Experimental results

As measured, Na (Im-3m, bcc, 298 K) is found to have a thermal conductivity of 1.42 W/(cm K).